Laboratory data

## RbI (Fm-3m, polycrystal, NaCl structure, Voigt-Reuss-Hill average of single-crystal constants, 298 K)
Measured results
Young's modulus: 13.04 GPa

## W (not alloyed)
Measured results
Young's modulus: 420 GPa